{"formula": "Zn (hexagonal)", "source": "experimental", "shear modulus [GPa]": 40}
{"formula": "PbTe (polycrystal, cubic, polycrystal average from single-crystal data, 293 K)", "source": "experimental", "shear modulus [GPa]": 22}
{"formula": "Hf3AlN (ceramic)", "source": "experimental", "shear modulus [GPa]": 100}
{"formula": "Ti (P63/mmc, polycrystal, α (hcp), untextured, approximate, at the beta transus, 1155 K)", "source": "experimental", "shear modulus [GPa]": 20}